{"formula": "AlF3 (standard enthalpy of atomisation, 298 K)", "source": "measured", "cohesive energy [kJ/mol]": 2070}
{"formula": "CaTe", "source": "measured", "cohesive energy [kJ/mol]": 662}
{"formula": "Be (enthalpy of atomization at room temperature, 298 K)", "source": "measured", "cohesive energy [kJ/mol]": 324}
{"formula": "Ce (atomization enthalpy at 298 K, not 0 K, 298 K)", "source": "measured", "cohesive energy [kJ/mol]": 420}
{"formula": "K (enthalpy of atomisation at 298 K, 298 K)", "source": "measured", "cohesive energy [kJ/mol]": 89}
{"formula": "YAs", "source": "measured", "cohesive energy [kJ/mol]": 1040}
{"formula": "Sr (standard enthalpy of atomisation)", "source": "measured", "cohesive energy [kJ/mol]": 163}
{"formula": "Sb (atomization enthalpy at 0 K, 0 K)", "source": "measured", "cohesive energy [kJ/mol]": 264}
{"formula": "Mg (sublimation enthalpy to gas)", "source": "measured", "cohesive energy [kJ/mol]": 151}
{"formula": "Sm (0 K)", "source": "measured", "cohesive energy [kJ/mol]": 206}
{"formula": "Co (atomization enthalpy at 25 C, 298 K)", "source": "measured", "cohesive energy [kJ/mol]": 428}
{"formula": "Zn (enthalpy of atomization)", "source": "measured", "cohesive energy [kJ/mol]": 131}
{"formula": "K (sublimation enthalpy, 298 K)", "source": "measured", "cohesive energy [kJ/mol]": 88}
{"formula": "Zr (atomisation enthalpy at 298 K, from standard state, 298 K)", "source": "measured", "cohesive energy [kJ/mol]": 608}
{"formula": "K (standard enthalpy of atomisation, not 0 K, 298 K)", "source": "measured", "cohesive energy [kJ/mol]": 90}
{"formula": "Co (standard enthalpy of atomization, 298 K)", "source": "measured", "cohesive energy [kJ/mol]": 427}
{"formula": "Ag (enthalpy of atomisation)", "source": "measured", "cohesive energy [kJ/mol]": 285}
{"formula": "Te (standard sublimation enthalpy, 298 K)", "source": "measured", "cohesive energy [kJ/mol]": 197}
{"formula": "Mn (α, standard enthalpy of atomisation, 298 K)", "source": "measured", "cohesive energy [kJ/mol]": 283}
{"formula": "Cr2O3 (standard enthalpy of atomisation at 298 K, 298 K)", "source": "measured", "cohesive energy [kJ/mol]": 2680}
{"formula": "ThP", "source": "measured", "cohesive energy [kJ/mol]": 1270}
{"formula": "K (standard enthalpy of atomisation, not 0 K energy)", "source": "measured", "cohesive energy [kJ/mol]": 90}
{"formula": "Cs (enthalpy of sublimation)", "source": "measured", "cohesive energy [kJ/mol]": 79}
{"formula": "Ca (standard enthalpy of atomisation, 298 K)", "source": "measured", "cohesive energy [kJ/mol]": 178}
{"formula": "Tc (enthalpy of atomization at 298 K, 298 K)", "source": "measured", "cohesive energy [kJ/mol]": 648}
{"formula": "Si (standard sublimation enthalpy, 298 K)", "source": "measured", "cohesive energy [kJ/mol]": 450}
{"formula": "Ag (bulk heat of sublimation)", "source": "measured", "cohesive energy [kJ/mol]": 285}
{"formula": "La (sublimation enthalpy)", "source": "measured", "cohesive energy [kJ/mol]": 430}
{"formula": "Sn (atomisation enthalpy at 298.15 K, 298 K)", "source": "measured", "cohesive energy [kJ/mol]": 302}